{"formula": "UAl8Cu4 (I4/mmm, CeMn4Al8 type)", "source": "measured", "density [g/cm³]": 6}
{"formula": "Ga (293 K)", "source": "measured", "density [g/cm³]": 5.9}
{"formula": "TiSi (orthorhombic, printed as specific gravity)", "source": "measured", "density [g/cm³]": 4.3}
{"formula": "BN (F-43m, cubic, zincblende, theoretical density)", "source": "measured", "density [g/cm³]": 3.5}